The valence and conduction bands of Cu2Te are separated by about 1.04 eV. The band gap of Se0.5Te0.5 is 0.75 eV.